- H2O (ice III, average hydrogen-bond length, for O-O, 100 K): bond length (experimental) 2.775 Å